Values from experiment

| formula | linear thermal expansion coefficient [10⁻⁶/K], experimental |
|---|---|
| SiO2 (amorphous, average value) | 0.4 |